Laboratory data

Measurements on Rb2ZnSn2S6 (monoclinic, 183 K) yield a monoclinic angle β of 113.12 °.